composition & method & melting point [°C] \\
\hline
Rb3TiCl6 & experiment & 794 \\
FeS (pyrrhotite, congruent melting composition slightly richer in S than FeS) & experiment & 1190 \\
Ca12Al14O32F2 (congruent) & experiment & 1577 \\
Tb2Ge2Se7 & experiment & 990 \\
CaCl2 & experiment & 774 \\
MoSi2 & experiment & 2007 \\
S4N4 & experiment & 178.2 \\
S (monoclinic) & experiment & 119.2 \\
CrSi & experiment & 1475 \\
KBiCl4 & experiment & 206 \\
Fe3C (cementite) & experiment & 1227 \\
ZrO2 (cubic) & experiment & 2700 \\